As measured, CuBr is found to have a melting point of 777 K.
As measured, Y2O3 is found to have a melting point of 2710 K.